[experimental] CrO2 (film, low temperature): saturation magnetisation = 0.829 T